GaN (film, 1.3 um epitaxial layer on sapphire, Hall, 77 K) by measurement -> electron mobility 583 cm²/(V s)
PbTe (Fm-3m, rock salt) by measurement -> electron mobility 1900 cm²/(V s)
CuInSe2 (film, 1e+13 carriers per cm³, slightly In-rich, n-type) by measurement -> electron mobility 15 cm²/(V s)
Si (1e+17 carriers per cm³, at 1e17 cm-3 doping) by measurement -> electron mobility 700 cm²/(V s)
GaSb (undoped, low field) by measurement -> electron mobility 7700 cm²/(V s)
Si (doping 1e16 cm-3, 300 K) by measurement -> electron mobility 1200 cm²/(V s)
Ge (1e+16 carriers per cm³, 300 K) by measurement -> electron mobility 3500 cm²/(V s)
Ge (Fd-3m, diamond, intrinsic or unintentionally doped, 300 K) by measurement -> electron mobility 3900 cm²/(V s)
Hg0.6Cd0.4Te (298 K) by measurement -> electron mobility 2740 cm²/(V s)
CdSnAs1.2P0.8 (1.6e+18 carriers per cm³, 300 K) by measurement -> electron mobility 3900 cm²/(V s)
AlP (lightly doped, 300 K) by measurement -> electron mobility 80 cm²/(V s)
Ga0.47In0.53As (zincblende) by measurement -> electron mobility 13800 cm²/(V s)
InP (film, 1.8e+14 carriers per cm³, n-type, undoped epitaxial layer, Hall, 77 K) by measurement -> electron mobility 167000 cm²/(V s)
Ge (n-type, Sb-doped, net impurity 7.5e13 cm-3, Hall, 4.2 K) by measurement -> electron mobility 200000 cm²/(V s)
Si (donor doping 1e16 cm-3) by measurement -> electron mobility 1200 cm²/(V s)
Zn2In2O5 (film, 5e+20 carriers per cm³, approximate value, Hall) by measurement -> electron mobility 30 cm²/(V s)